Task: give the experimental result for Cr (polycrystal, binding energy relative to free H atom, for H).
Answer: heat of adsorption 3.21 eV

Task: give the experimental result for Al2O3 (sapphire, adatom binding energy on polished sapphire plates, for Na).
Answer: heat of adsorption 0.7 eV

Task: give the experimental result for W (low coverage, for Na).
Answer: heat of adsorption 2.73 eV

Q: What heat of adsorption has been measured for W ((111) face, single adatom binding energy, derived from desorption field relative to W adatom, for W)?
A: 6.7 eV.

Q: What heat of adsorption has been measured for Ir ((001) face, single adatom, derived from cohesive, surface diffusion and step dissociation energies, for Ir)?
A: 6.42 eV.

Task: give the experimental result for Pd ((111) face, ground-state interaction energy, coverage to zero, for Xe).
Answer: heat of adsorption 0.36 eV

Task: give the experimental result for Pt (for N2).
Answer: heat of adsorption 0.1466 eV

Q: What heat of adsorption has been measured for W (zero coverage limit, for Cs)?
A: 2.94 eV.

Task: give the experimental result for W ((110) face, low coverage, for Cs).
Answer: heat of adsorption 3.08 eV

Q: What heat of adsorption has been measured for MgO ((100) face, low coverage, vacuum-cleaved, for CO)?
A: 0.14 eV.

Q: What heat of adsorption has been measured for W ((310) face, binding energy of single W adatom, for W, 20 K)?
A: 6.7 eV.

Q: What heat of adsorption has been measured for NiO (film, (100) face, film on Ni(100), for CO)?
A: 0.32 eV.

Q: What heat of adsorption has been measured for Mo ((110) face, coverage close to zero, for La)?
A: 4.9 eV.

Q: What heat of adsorption has been measured for Ni (film, evaporated film, sorption forms oxide about four atom layers deep, approximate value, for O2)?
A: 5.6373 eV.

Q: What heat of adsorption has been measured for W ((100) face, single adatom binding energy, derived from desorption field relative to W adatom, for Pd)?
A: 4.2 eV.

Task: give the experimental result for Pd ((111) face, coverage up to 1/3 monolayer, for CO).
Answer: heat of adsorption 1.47 eV

Task: give the experimental result for W (adsorbed and desorbed as positive ion, for Na+).
Answer: heat of adsorption 3.3 eV

Q: What heat of adsorption has been measured for Ni ((100) face, dissociative adsorption, for NO)?
A: 3.99 eV.

Q: What heat of adsorption has been measured for NiO ((100) face, low coverage, vacuum-cleaved, for NO)?
A: 0.57 eV.

Q: What heat of adsorption has been measured for Cu ((111) face, fcc, for C6H6)?
A: 0.71 eV.

Task: give the experimental result for Cr2O3 (initial heat, reversible chemisorption at liquid air temperature, for H2).
Answer: heat of adsorption 0.22 eV

Q: What heat of adsorption has been measured for Co (P63/mmc, (0001) face, hcp, for CO)?
A: 1.35 eV.

Q: What heat of adsorption has been measured for Cr (binding energy relative to free O atom, for O)?
A: 6.3 eV.

Task: give the experimental result for Co ((0001) face, top site, coverage below 0.3 ML, approximate, for CO).
Answer: heat of adsorption 1.2 eV